Experimental results

formula	refractive index (measured)
In(OH)3 (at 589 nm, dzhalindite, cubic)	1.716
BaTiO3 (P4mm, at 514.5 nm, tetragonal, along c, 291.65 K)	2.4247
InP (F-43m, zincblende, at photon energy near the band gap)	3.41
Zn4(PO4)2(OH)2(H2O)3 (P21/c, at 589 nm, spencerite, least principal value)	1.586